Measured properties

[experimental] U (orthorhombic, 298 K): heat capacity = 27.66 J/(mol K)